Values from experiment

- CoSO4(H2O)5 (at 589 nm, middle principal value): refractive index (measured) 1.548
- Al2SiO5 (at 589 nm, sillimanite, least principal value): refractive index (measured) 1.65
- FeSO4(H2O)7 (at 589 nm, melanterite, greatest principal value, 298 K): refractive index (measured) 1.486
- ZnS (infrared): refractive index (measured) 2.22
- MnFe2(PO4)2(OH)2(H2O)6 (at 589 nm, strunzite, greatest principal value): refractive index (measured) 1.72
- CaF2 (wavelength not stated; infrared window material): refractive index (measured) 1.43
- TlNO3 (P21212, at 589 nm, orthorhombic): refractive index (measured) 1.817
- Si (film, at 10000 nm, polycrystalline, P-implanted 6.0e14 cm-2, annealed, 298 K): refractive index (measured) 3.27
- Ge (at 365 nm): refractive index (measured) 4.07
- FePO4(H2O)3 (at 589 nm, koninckite, least principal value): refractive index (measured) 1.645
- KSCN (Pbcm, at 589 nm, orthorhombic, least principal value): refractive index (measured) 1.619
- MgO (polycrystal, at 6000 nm): refractive index (measured) 1.5961
- PbF2 (Pnma, at 589 nm, PbCl2 type, middle principal value): refractive index (measured) 1.844
- K6Gd4(SO4)9(H2O)8 (C2/c, at 488 nm, monoclinic, greatest principal value, 298 K): refractive index (measured) 1.578
- ZnSO4 (at 589 nm, zinkosite, least principal value): refractive index (measured) 1.658
- SiO (amorphous, at 14000 nm): refractive index (measured) 2.01
- K2(UO2)2(VO4)2(H2O)3 (at 589 nm, carnotite): refractive index (measured) 1.9
- Pb2CO3Cl2 (phosgenite, orange light, along c): refractive index (measured) 2.14
- (K2S5O6)3(H2O)2 (at 589 nm, middle principal value): refractive index (measured) 1.63
- ZnSO4(H2O)7 (at 486.1 nm, goslarite, middle principal value): refractive index (measured) 1.486
- Na3AsS4(H2O)8 (at 589 nm): refractive index (measured) 1.68
- Na2HPO4(H2O)7 (at 589 nm, least principal value, 298 K): refractive index (measured) 1.4412
- ZnS (powder, average index): refractive index (measured) 2.37
- GeS (extrapolated to infinite wavelength, greatest principal value): refractive index (measured) 3.358
- CaSiO3 (at 589 nm, parawollastonite, greatest principal value): refractive index (measured) 1.632
- PbS (film, at 600 nm): refractive index (measured) 4
- NaAl4(OH)4(AsO4)3(H2O)4 (at 589 nm): refractive index (measured) 1.556
- N2 (solid, 4 K): refractive index (measured) 1.22
- Cu (film, at 1000 nm, evaporated mirror coating): refractive index (measured) 0.197
- GaAs (at 590.4 nm, pseudo-optical function, no overlayer correction): refractive index (measured) 3.94
- BaMg(CO3)2 (R32, powder, at 589 nm, norsethite, along c): refractive index (measured) 1.517
- As2O3 (cubic, red light): refractive index (measured) 1.748